Values from experiment

formula	electron affinity (experimental) [eV]
Xe (solid, near triple point)	0.4
GaN (n-type)	4.1